Values from experiment

formula & method & melting point [°C] \\
\hline
Al2O3 & experiment & 2017 \\
CsRh(SO4)2(H2O)12 (Pa-3, H413) & experiment & 110 \\
Nb6Sn5 (incongruent, peritectic) & experiment & 950 \\
NH4SCN & experiment & 149.5 \\
CoSi2 (Fm-3m, CaF2 type) & experiment & 1327 \\
SrO (Fm-3m, NaCl type) & experiment & 2670 \\
SrCdSnS4 (orthorhombic, congruent) & experiment & 889 \\
CaClF (incongruent) & experiment & 737 \\
Sm2S3 (cubic) & experiment & 1720 \\
Mg2SiO4 & experiment & 1898 \\
Pb9Sb22S42 (zinkenite, hexagonal, incongruent) & experiment & 590 \\
Pu5Si3 (incongruent) & experiment & 1377 \\